Reported measurements

formula & method & density [g/cm³] \\
\hline
MgTe (P63mc, wurtzite) & experiment & 3.86 \\
P (red) & experiment & 2.36 \\
NbBe2 & experiment & 5.279 \\
Mg2GeO4 (Fd-3m, spinel) & experiment & 4.38 \\
Dy3Al2 & experiment & 7.135 \\
OsB2 (orthorhombic, theoretical density) & experiment & 12.83 \\
Zn (initial density of shock specimen) & experiment & 7.14 \\
Cu2SnS3 (ZnS type, directly measured, not X-ray) & experiment & 4.74 \\
S4N4Cl2 (P21/c) & experiment & 2.25 \\
FeAsS (arsenopyrite, specific gravity) & experiment & 6.1 \\
Cu2CdSnSe4 (tetragonal, calculated from lattice parameters) & experiment & 5.77 \\
Fe3Al2(SiO4)3 (Ia-3d, garnet, specific gravity calculated from unit cell) & experiment & 4.315 \\
B2MgNi2.5 (P6222) & experiment & 5.34 \\
BaFCl (Eu-doped phosphor) & experiment & 4.56 \\
Ca3Ge(OH)6(SO4)2(H2O)3 (schaurteite, calculated from X-ray cell) & experiment & 2.64 \\
P (amorphous, red, 293 K) & experiment & 2.2 \\
Pb0.98La0.02(Zr0.65Ti0.35)0.995O3 (ceramic, PLZT 2/65/35) & experiment & 7.98 \\
PrBr3 (hexagonal) & experiment & 5.26 \\
Ge4Sb2Te7 (trigonal, calculated from lattice parameters) & experiment & 6.408 \\
CuPb(TeO3)2 (cubic, directly measured density) & experiment & 6.26 \\
Ti3SiC2 (ceramic, bulk density, near fully dense, minor TiC and TiSi2) & experiment & 4.51 \\
Zn3(AsO3)2 (Pbam, reinerite) & experiment & 4.28 \\
Se (grey hexagonal, 293 K) & experiment & 4.81 \\
KNO3 (niter) & experiment & 2.1 \\